Reported measurements

Researchers measured Hg3TeCl4 (orthorhombic, incongruent) and found that its melting point is 312 °C.

Researchers measured Y3Al5O12 (Ia-3d, garnet, Ce-doped, approximate) and found that its melting point is 1960 °C.

Researchers measured H2SeO4 (P212121, orthorhombic) and found that its melting point is 62 °C.

When (Cl2AlNPCl3)2 (triclinic) is measured, the melting point is 192 °C.

When Na2S4 (melts with decomposition) is measured, the melting point is 286 °C.

Researchers measured AgAsS2 and found that its melting point is 419 °C.

When Hf (rounded to nearest 10 C) is measured, the melting point is 2230 °C.

Researchers measured RbGaBr4 (incongruent) and found that its melting point is 252 °C.

When PbF2 is measured, the melting point is 824 °C.

When Pd0.4725Cu0.5275 is measured, the melting point is 1200 °C.

When LaSn (incongruent (peritectic decomposition)) is measured, the melting point is 1295 °C.

Researchers measured CuGaCl4 (incongruent) and found that its melting point is 250 °C.

When Ca3Si2O7 (rankinite) is measured, the melting point is 1475 °C.

Researchers measured CaAl4O7 and found that its melting point is 1750 °C.

When Na2HfCl6 is measured, the melting point is 660 °C.

Researchers measured W2C (P-3m1) and found that its melting point is 2857 °C.

Researchers measured Pt0.848Ir0.152 (liquidus) and found that its melting point is 1820 °C.

When LaNbO4 (fergusonite) is measured, the melting point is 1620 °C.

When K2O is measured, the melting point is 770 °C.

When Rb2O2 is measured, the melting point is 600 °C.

Researchers measured S (orthorhombic) and found that its melting point is 113 °C.

Researchers measured ZrBr4 (under elevated pressure, sublimes at 1 atm) and found that its melting point is 450 °C.

When SO2 is measured, the melting point is -76 °C.

When Y is measured, the melting point is 1511 °C.

When KNO3 (trigonal) is measured, the melting point is 333 °C.

When K2S(H2O)5 (decomposes easily) is measured, the melting point is 60 °C.

When NbC (fcc) is measured, the melting point is 3600 °C.

When Si2F6 (sublimes at 1 atm) is measured, the melting point is -18.6 °C.

When Gd2SiO5 (Ce-doped) is measured, the melting point is 1900 °C.

When Mg2Al4Si5O18 (high-temperature hexagonal cordierite, approximate) is measured, the melting point is 1460 °C.

Researchers measured SiH3GeH2GeH3 and found that its melting point is -108.5 °C.

Researchers measured CuBr and found that its melting point is 491 °C.